Measured properties

Experiment gives PuS (Fm-3m, NaCl type, for Pu-S) a bond length of 2.77 Å.
Experiments find that CsCrCl3 (α, short bonds, C3v model ignoring Jahn-Teller disorder, for Cr-Cl, 295 K) has a bond length of 2.419 Å.
Experiment gives CdO (for Cd-O) a bond length of 2.36 Å.
Experiment gives K2PtCl4 (P4/mmm, K2PtCl4 type, for Pt-Cl) a bond length of 2.32 Å.